Reported measurements

## Cs (bcc)
Experimental results
melting point: 29.7 °C

## KI (NaCl type)
Experimental results
melting point: 686 °C

## HfW2 (Fd-3m, Cu2Mg type, incongruent (peritectic))
Experimental results
melting point: 2512 °C

## LuCl3
Experimental results
melting point: 905 °C

## CsF
Experimental results
melting point: 713 °C

## MgNb2O6 (approximate)
Experimental results
melting point: 1538 °C

## Mg3V2O8
Experimental results
melting point: 1212 °C

## K2Si2O5 (dry, zero water pressure)
Experimental results
melting point: 1041 °C

## CuCl (β)
Experimental results
melting point: 422 °C

## Ba3Y2WO9
Experimental results
melting point: 1470 °C

## Pb3(AsO4)2
Experimental results
melting point: 1042 °C

## Re
Experimental results
melting point: 3175 °C

## Mn3.25Ge (incongruent (peritectic))
Experimental results
melting point: 900 °C

## K2S4
Experimental results
melting point: 144 °C

## Fe2Si
Experimental results
melting point: 1215 °C

## NaCN (cubic)
Experimental results
melting point: 563.7 °C

## K2Mg2(SO4)3
Experimental results
melting point: 943 °C

## TiMn (β, incongruent (peritectic), about 52 at.% Mn)
Experimental results
melting point: 1200 °C

## YSb (cubic)
Experimental results
melting point: 2310 °C

## TiB2 (congruent)
Experimental results
melting point: 3225 °C

## MnCrF5 (incongruent (peritectic))
Experimental results
melting point: 910 °C

## Ti(NO3)4 (anhydrous)
Experimental results
melting point: 58 °C

## Ce2Si2O7
Experimental results
melting point: 1760 °C

## LiNbO3 (R3c, stoichiometric composition)
Experimental results
melting point: 1250 °C

## Ba (Im-3m, bcc)
Experimental results
melting point: 729 °C

## SiC (incongruent, peritectic point)
Experimental results
melting point: 2830 °C

## Bi4Si3O12
Experimental results
melting point: 1030 °C

## SiI4
Experimental results
melting point: 120.4 °C

## H2S
Experimental results
melting point: -85.06 °C

## Ti5Si3
Experimental results
melting point: 2130 °C

## ZrF4 (β)
Experimental results
melting point: 903 °C

## HgTl4S3 (incongruent, peritectic decomposition)
Experimental results
melting point: 277 °C